Fe3O4 (Fd-3m, inverse spinel, approximate, 298 K) | lab-measured | thermal conductivity 6.28 W/(m K)
Si (Fd-3m, diamond cubic, 100 K) | lab-measured | thermal conductivity 913 W/(m K)
BeO (ceramic, 99.5% pure, dense ceramic, 298 K) | lab-measured | thermal conductivity 230 W/(m K)
In1.81Sn0.19O3 (film, bixbyite, 200 nm polycrystalline film, through thickness, sputtered in 5.0% O2, composition from target) | lab-measured | thermal conductivity 4 W/(m K)
SiO2 (amorphous, 224 K) | lab-measured | thermal conductivity 1.3 W/(m K)
Ba (300 K) | lab-measured | thermal conductivity 18.2 W/(m K)
Ag2Te (β, total, analysed composition Ag1.98Te0.91, 298 K) | lab-measured | thermal conductivity 1.1 W/(m K)
LiYb0.05Y0.95F4 (along a, 200 K) | lab-measured | thermal conductivity 5.6 W/(m K)
PbSe (lattice part, 300 K) | lab-measured | thermal conductivity 1.63 W/(m K)
BaSnO3 (ceramic, 95% dense, 298 K) | lab-measured | thermal conductivity 9.7 W/(m K)
V (mean over 0-100 C, 273 to 373 K) | lab-measured | thermal conductivity 31.6 W/(m K)
Zr (polycrystal, commercially pure, 99.2% Zr+Hf, up to 4.5 wt% Hf) | lab-measured | thermal conductivity 22.48 W/(m K)